Laboratory data

compound, source, refractive index
"VSi2 (P6222, at 619.9 nm, C40, along c)", measured, 3.683
"ZnCO3 (R-3c, at 589 nm, smithsonite, along c)", measured, 1.625
"Zn3(PO4)2(H2O)4 (at 589 nm, parahopeite)", measured, 1.625
"NaNO2 (at 1014 nm, middle principal value)", measured, 1.405
"Sr0.61Ba0.39Nb2O6 (film, at 400 nm, 298 K)", measured, 2.35
"ZnSe (polycrystal, approximate, over main infrared transmission range)", measured, 2.41
"AlSb (at 1058 nm, cubic)", measured, 3.3
"NaAl(SO4)2(H2O)11 (C2/c, at 589 nm, mendozite, least principal value)", measured, 1.449
"Ca6Al2(SO4)3(OH)12(H2O)26 (P31c, at 589 nm, ettringite, along c)", measured, 1.458
"UO3(H2O)2 (Pbca, at 589 nm, schoepite, least principal value)", measured, 1.7
"MnZn2(SiO4)(OH)2 (P21/c, at 589 nm, hodgkinsonite, middle principal value)", measured, 1.742
"Mn3(AsO4)2(H2O)4 (at 589 nm, sterlinghillite, minor Zn, Mg, Fe, in the basal plane)", measured, 1.671
"K2Fe(SO4)2(H2O)4 (at 589 nm, least principal value)", measured, 1.497
"KCl (at 404.7 nm, sylvite, 291 K)", measured, 1.5097
PbSe (at 1240 nm), measured, 4.65
"ZnS (powder, pigment, average index)", measured, 2.37